Measured properties

When FeCl3 (against metallic iron, for Fe, 78 K) is measured, the isomer shift is 0.53 mm/s.
When Fe3S4 (thiospinel, centre shift vs Fe, octahedral site, for Fe, 298 K) is measured, the isomer shift is 0.55 mm/s.
When Eu(NO3)3(H2O)6 (powder, relative to Eu2O3, for Eu, 298 K) is measured, the isomer shift is -0.92 mm/s.
Researchers measured EuO (Fm-3m, rock-salt, against Eu3+ in samarium oxide, Eu-151 21.6 keV, for Eu) and found that its isomer shift is -12 mm/s.
When YSr2Cu2.78Fe0.01(PO4)0.21O7 (Pmmm, polycrystal, vs metallic Fe at RT; species B, fivefold pyramidal Cu(1) site, for Fe, 298 K) is measured, the isomer shift is 0.17 mm/s.
Researchers measured Sr2FeMoO6 (polycrystal, tetragonal double perovskite, against metallic iron; third component, strongly disordered, annealed 960 C, for Fe, 10 K) and found that its isomer shift is 0.56 mm/s.
Researchers measured Sn0.56NbS2 (relative to beta-Sn, for Sn, 298 K) and found that its isomer shift is 1.1 mm/s.
When Al3Mg1.9Fe0.2AlSi5O18 (cordierite, relative to Fe; channel Fe2+, for Fe, 298 K) is measured, the isomer shift is 1.2 mm/s.